Measured properties

As measured, Nb (293 K) is found to have a Young's modulus of 96.5 GPa. Mg2Al4Si5O18 (ceramic, cordierite) was studied experimentally, and its Young's modulus equals 100 GPa. As measured, Co0.4849Al0.5151 (Pm-3m, B2, dynamic modulus, 998 K) is found to have a Young's modulus of 232 GPa. As measured, Au (film, electrodeposit from sulfite bath with hardening additive, 298 K) is found to have a Young's modulus of 74 GPa. As measured, Ti4AlN3 (413 MAX phase) is found to have a Young's modulus of 310 GPa. W (297 K) was studied experimentally, and its Young's modulus equals 409.2 GPa. As measured, V (bcc) is found to have a Young's modulus of 135 GPa. As measured, SiO2 (amorphous, vitreous silica, under 100 ppm water, 473 K) is found to have a Young's modulus of 75.1 GPa.